Laboratory data

| composition | cohesive energy [kJ/mol], experimental |
|---|---|
| Ir (Fm-3m, fcc, enthalpy of formation of gas at 298.15 K, 298.15 K) | 665 |